GaAs (acceptor, Ga site, for Zn) was studied experimentally, and its defect level above the valence band equals 31 meV.

As measured, GaAs (acceptor, As site, for C) is found to have a defect level above the valence band of 26.7 meV.

As measured, Al0.15Ga0.85As (film, hole trap, apparent thermal activation energy, LPE layer, for Fe) is found to have a defect level above the valence band of 580 meV.

As measured, SiC (R3m, 15R, acceptor, third cubic site, for Al) is found to have a defect level above the valence band of 236 meV.